| composition | formation enthalpy [kcal/mol], lab-measured |
|---|---|
| PbO2 (298 K) | -66 |
| Co (fcc, relative to hexagonal Co, 298 K) | 0.11 |
| NiS (precipitated, 298 K) | -18 |
| InCl3 (298 K) | -128 |
| PdS (298 K) | -18 |
| Na2Ca8Al6O18 (298 K) | -2580 |
| KCl | -104 |
| KVCl3 | -235 |
| MnCO3 (amorphous) | -207 |
| B4C (298 K) | -17 |
| CoBr2(H2O)6 (298 K) | -483 |
| Na2SiO3(H2O)9 (298 K) | -1010 |
| Na2CrO4 (298 K) | -320 |
| Ni6P5 (298 K) | -149 |
| CdSb (orthorhombic, 298 K) | -3.2 |
| Na2CO3(H2O)7 (298 K) | -765 |